formula	ordered moment (experimental) [μB]
Nd (P63/mmc, dhcp, hexagonal sites, sinusoidally modulated, for Nd, in the basal plane, 7.5 to 19 K)	2.3
Mn11Pd21 (for Mn)	4
FeSn (P6/mmm, for Fe, 4.2 K)	1.55
CrAs (MnP type, double-helix order, for Cr)	1.7
NpC0.93 (Fm-3m, powder, NaCl type, antiferromagnetic AFM-I phase, just above 220 K, for Np)	1.3
Fe3P (I-4, Fe3P type, Fe(III) site, for Fe)	1.25
Co3O4 (Fd-3m, spinel, Co2+ on tetrahedral A sites, for Co, 4.2 K)	3.26
La0.6Sr0.4FeO2.804 (powder, quenched from 1500 C, for Fe, 298 K)	3.44